Measured properties

Researchers measured AlN (P63mc, wurtzite, 300 K) and found that its refractive index is 2.2.